Values from experiment

In the laboratory, HgS (cinnabar, from infrared measurement, in the basal plane, 298 K) shows a static permittivity of 18.

In the laboratory, BaTiO3 (tetragonal, along a) shows a static permittivity of 3600.

In the laboratory, Pb0.92La0.08(Zr0.40Ti0.60)0.98O3 (ceramic) shows a static permittivity of 980.

According to lab measurements, PbTiO3 (ceramic, modified with 2.5 mol% La2O3 and 1.0 mol% MnO2, poled ceramic, along poling axis, constant stress, along c) has a static permittivity of 170.